Experimental results

Measurements on Ag (printed as conductivity) yield a resistivity of 1.6 μΩ cm.